{"formula": "GeS2 (amorphous, site A (I bonded to Ge), dilute 129I probe from Te parent, relative to Na129I, for I)", "source": "measured", "isomer shift [mm/s]": 0.62}
{"formula": "Fe2.67O4 (powder, maghemite, relative to alpha-Fe, tetrahedral A site, for Fe, 20 K)", "source": "measured", "isomer shift [mm/s]": 0.39}
{"formula": "EuSn (relative to Sm2O3, 151Eu 21.6 keV, for Eu, 4.2 K)", "source": "measured", "isomer shift [mm/s]": -12}
{"formula": "EuGe (relative to Sm2O3, 151Eu 21.6 keV, for Eu, 4.2 K)", "source": "measured", "isomer shift [mm/s]": -11.3}